Values from experiment

Experiment gives LiV3O8 (layered monoclinic) a unit cell of a = 6.68 Å, b = 3.596 Å, c = 12.024 Å. Experiments find that AgSbO3 (Fd-3m, powder, pyrochlore type) has a unit cell of a = 10.32 Å. Experiment gives TlAsS2 a unit cell of a = 15.05 Å, b = 11.333 Å, c = 6.112 Å. Experiments find that CdSc (Pm-3m, CsCl type, 298 K) has a unit cell of a = 3.513 Å. Experiment gives Zr (polycrystal, hcp, 97.6% purity, textured) a unit cell of a = 3.23 Å, c = 5.15 Å. Experiment gives Cu2ZnGeSe4 (tetragonal stannite) a unit cell of a = 5.61 Å, c = 11.05 Å. Experiments find that Mn1.5FeTi0.5O4 (Fd-3m, cubic spinel, 298 K) has a unit cell of a = 8.602 Å. Experiment gives Rh2As (β, Co2P type (C23)) a unit cell of c = 7.367 Å. Experiments find that BCl2N3 has a unit cell of a = 8.874 Å, b = 14.494 Å, c = 10.538 Å. Experiments find that Al2O3 (P-4m2, δ (deltalumite)) has a unit cell of a = 5.608 Å, c = 23.513 Å. Experiment gives W2C (P-3m1, Cd(OH)2 type) a unit cell of a = 2.98 Å, c = 4.71 Å. Experiments find that Nd2Pd3Ge5 (U2Co3Si5 type) has a unit cell of a = 10.142 Å, b = 6.132 Å, c = 12.056 Å.